Laboratory data

## EuC2 (extrapolated to zero field)
Measured results
Curie temperature: 20 K

## Mn2TiO4 (α)
Measured results
Curie temperature: 69 K

## MnFe0.95P0.6Si0.33B0.07
Measured results
Curie temperature: 279 K

## Mn0.5Zn0.5Fe2O4 (Fd-3m, spinel)
Measured results
Curie temperature: 413 K

## MnFeF5(H2O)2 (ferrimagnetic ordering, printed as T_N)
Measured results
Curie temperature: 38 K

## MnAs (on heating, first-order transition)
Measured results
Curie temperature: 318 K

## (NH4)2CuCl4(H2O)2 (tetragonal)
Measured results
Curie temperature: 0.7 K

## (Pr0.98Gd0.02)3Tl
Measured results
Curie temperature: 28 K